The valence and conduction bands of BaMg3SiN4 are separated by about 4.0 eV.

The accepted value for the band gap of BaSnS2 is about 2.4 eV.